Laboratory data

Researchers measured Cu (standard enthalpy of atomisation, 298 K) and found that its cohesive energy is 81 kcal/mol.

When Ba (Im-3m, bcc, latent heat of sublimation) is measured, the cohesive energy is 42 kcal/mol.

When Ag (standard enthalpy of atomisation) is measured, the cohesive energy is 69 kcal/mol.

Researchers measured Ge (heat of sublimation, approximate) and found that its cohesive energy is 85 kcal/mol.

When Ir (enthalpy of atomisation at 298 K, 298 K) is measured, the cohesive energy is 160 kcal/mol.

When B (enthalpy of atomization) is measured, the cohesive energy is 135 kcal/mol.

Researchers measured Ga (enthalpy of atomization) and found that its cohesive energy is 65 kcal/mol.

When Rb2O (atomization energy per formula unit) is measured, the cohesive energy is 178 kcal/mol.

When Ca (heat of sublimation, 298 K) is measured, the cohesive energy is 46 kcal/mol.

Researchers measured Pt (sublimation enthalpy to monatomic gas at 298 K, 298 K) and found that its cohesive energy is 135 kcal/mol.

When La (heat of atomization, 300 K) is measured, the cohesive energy is 102 kcal/mol.

When Ca (enthalpy of formation of gaseous atoms at 298 K, 298 K) is measured, the cohesive energy is 42 kcal/mol.

Researchers measured Ce (sublimation enthalpy at 298 K, 298 K) and found that its cohesive energy is 95 kcal/mol.

Researchers measured P (heat of atomization at 298 K, 298 K) and found that its cohesive energy is 80 kcal/mol.

When Mg (heat of sublimation, approximate) is measured, the cohesive energy is 36 kcal/mol.

When AgF (Fm-3m, NaCl type) is measured, the cohesive energy is 136 kcal/mol.

When Pa (enthalpy of atomisation at 298 K, 298 K) is measured, the cohesive energy is 146 kcal/mol.

When S (standard enthalpy of atomisation) is measured, the cohesive energy is 66 kcal/mol.

When Pd (enthalpy of atomisation at 298 K, 298.15 K) is measured, the cohesive energy is 90 kcal/mol.

When Pu (enthalpy of atomisation at 298 K, 298 K) is measured, the cohesive energy is 83 kcal/mol.

When Pu (enthalpy of formation of gaseous atoms at 298 K, 298 K) is measured, the cohesive energy is 84 kcal/mol.